Re (P63/mmc, hcp, 293 K) | lab-measured | unit cell a = 2.76 Å, c = 4.46 Å
BaAl2(PO4)2(OH)2 (jagowerite, triclinic) | lab-measured | unit cell a = 6.05 Å, b = 6.96 Å, c = 4.97 Å
NbCo1.5Ge0.5 (P63/mmc, MgZn2 type) | lab-measured | unit cell a = 4.86 Å, c = 7.83 Å
Tl0.409Rb0.409Fe1.563Se2 (I4/m, powder, I4/m Fe-vacancy-ordered 245 phase, majority phase in phase-separated crystals, along a, 500 K) | lab-measured | unit cell a = 8.75 Å
PtSn (P63/mmc, NiAs type) | lab-measured | unit cell a = 4.1 Å, c = 5.43 Å
Al2Se3 (P63mc, wurtzite, 298 K) | lab-measured | unit cell a = 3.89 Å, c = 6.3 Å
Fe3B0.9C0.1 (Fe3C type) | lab-measured | unit cell a = 4.45 Å, b = 5.41 Å, c = 6.67 Å
Na2Zr2SiP2O12 (R-3c, powder, rhombohedral NASICON) | lab-measured | unit cell a = 8.93 Å, c = 22.84 Å
CuAlSe2 (I-42d, chalcopyrite) | lab-measured | unit cell a = 5.6 Å, c = 10.91 Å
V2C | lab-measured | unit cell a = 2.9 Å, c = 4.58 Å
TiSe2 (P-3m1, CdI2 type) | lab-measured | unit cell a = 3.55 Å, c = 6 Å
(NPF2)3 (orthorhombic) | lab-measured | unit cell b = 12.2 Å
NaCl (Fm-3m, rocksalt (B1), possibly corrected for zero-point motion) | lab-measured | unit cell a = 5.6 Å
Nb6Sn5 (oI44) | lab-measured | unit cell a = 5.66 Å, b = 9.2 Å, c = 16.84 Å
LaFeO3 (orthorhombic Pbnm) | lab-measured | unit cell a = 5.55 Å, b = 5.56 Å, c = 7.85 Å
Ti(Fe0.75Cr0.15Ni0.1)2 (P63/mmc, polycrystal, MgZn2 type, as-cast arc-melted alloy) | lab-measured | unit cell a = 4.78 Å, c = 7.8 Å
Ni3GeC0.15 (Pm-3m, perovskite) | lab-measured | unit cell a = 3.58 Å
Al2Si2O5(OH)4 (nacrite, 298 K) | lab-measured | unit cell a = 8.91 Å, b = 5.15 Å, c = 15.7 Å
Ta3O7F (orthorhombic) | lab-measured | unit cell a = 16.69 Å
Ag5Hg8 (gamma-brass type) | lab-measured | unit cell a = 10.04 Å
Sr14Co11O33 (modulated BaNiO3-related, modulated structure with two c-axis subcell repeats) | lab-measured | unit cell a = 9.51 Å
Mg5(SiO4)2F2 (chondrodite, synthetic F end member, monoclinic with alpha = 109.2 deg (a unique)) | lab-measured | unit cell a = 4.75 Å, b = 10.27 Å, c = 7.8 Å
La2Y4Ni21 (R-3m, 3R, Gd2Co7 type) | lab-measured | unit cell a = 4.98 Å, c = 36.43 Å
Mo6S8 | lab-measured | unit cell a = 9.2 Å, c = 10.88 Å
HfN (cubic, 298 K) | lab-measured | unit cell a = 4.51 Å
CrRhO3 (R-3, ilmenite) | lab-measured | unit cell a = 5.02 Å, c = 13.74 Å
TmMn2 (P63/mmc, MgZn2 type (C14)) | lab-measured | unit cell a = 5.24 Å, c = 8.56 Å
TbCuTl (P63/mmc, CaIn2 type) | lab-measured | unit cell a = 4.6 Å, c = 7.18 Å
Mn0.10Ti0.90O (Fm-3m, NaCl type) | lab-measured | unit cell a = 4.18 Å
NaH (rock-salt) | lab-measured | unit cell a = 4.89 Å
Tl0.5Pb0.5Sr2CaCu2O7 (tetragonal) | lab-measured | unit cell a = 3.8 Å, c = 12.05 Å
KMnCl3(H2O)2 (triclinic, non-reduced triclinic cell) | lab-measured | unit cell c = 9.91 Å